Experimental results

Na1.73Ca7.90Al5.5Si0.5O18 (monoclinic (M), unique axis c, gamma 90.38 deg) by measurement -> unit cell a = 10.844 Å, b = 10.855 Å, c = 15.122 Å
Be2B (cF12) by measurement -> unit cell a = 4.67 Å